Measured properties

compound & method & bulk modulus [GPa] \\
\hline
TiO2 (polycrystal, tetragonal, polycrystal average from single-crystal data, 293 K) & experiment & 206 \\
GaP & experiment & 88.3 \\
Mg2SiO4 (polycrystal, wadsleyite (β), hydrous, 0.73 wt% H2O; adiabatic; third-order finite strain fit) & experiment & 161.5 \\
Ge (cubic, from single-crystal elastic constants, 573 K) & experiment & 73.2 \\
NaAlSi3O8 (P-1, low albite, pressure derivative 6, 298 K) & experiment & 54 \\
B (R-3m, β-rhombohedral (R-105)) & experiment & 210 \\
SiO2 (P42/mnm, stishovite, isothermal, K0' set to 4.0, tetrahedral press, 298 K) & experiment & 296 \\
Na (Im-3m, bcc, adiabatic, 300 K) & experiment & 6.6 \\
SiO2 (amorphous, 298 K) & experiment & 36.71 \\
Ge & experiment & 76.8 \\
Lu (P63/mmc, hcp, 300 K) & experiment & 47.6 \\
BaWO4 & experiment & 57 \\